- NaAlSi2O6(H2O) (at 589 nm, analcime, typical value, varies with composition): refractive index (measured) 1.487
- Mn9As3O11(OH)9(H2O)2 (at 589 nm, synadelphite, single value for orthorhombic crystal): refractive index (measured) 1.751
- Si3N4 (P63/m, at 589 nm, β, in the basal plane): refractive index (measured) 2.02
- GeS2 (amorphous, at 589 nm): refractive index (measured) 2.2
- LiAlSi2O6 (at 589 nm, high-temperature tetragonal spodumene, in the basal plane): refractive index (measured) 1.516
- CaSiO3 (P21, at 589 nm, parawollastonite, greatest principal value): refractive index (measured) 1.632
- (NH4)2Mg(CrO4)2(H2O)6 (at 589 nm, middle principal value): refractive index (measured) 1.6371
- PbF2 (film, at 571.1 nm): refractive index (measured) 1.771